formula, source, piezoelectric coefficient d24 [pC/N]
PbNb2O6 (orthorhombic (mm2)), experimental, 170